The band gap is 1.6 eV for Ga2.5As1.5Se1.5 and 1.45 eV for Cs2SnAs2Se9.